Values from experiment

HgBa2Ca4Cu5O12 (tetragonal, oxygen content 12+delta) by measurement -> unit cell a = 3.852 Å, c = 22.141 Å
ZrMgMo3O12 (powder, orthorhombic, 298 K) by measurement -> unit cell a = 9.574 Å, b = 9.49 Å, c = 13.174 Å
VOCl (FeOCl type, 300 K) by measurement -> unit cell a = 3.773 Å, b = 7.926 Å, c = 3.299 Å
Ca14Si24O58(OH)8(H2O)2 (P-3, truscottite) by measurement -> unit cell a = 9.731 Å, c = 18.84 Å
Ag2HgI4 (α, high-temperature modification) by measurement -> unit cell a = 6.383 Å
Yb0.8Tm0.2S (Fm-3m, film, NaCl type) by measurement -> unit cell a = 5.61 Å
PbBi4Te7 (trigonal) by measurement -> unit cell a = 4.426 Å
H12Al12Si36O96 (zeolite Rho, dehydrated) by measurement -> unit cell a = 14.982 Å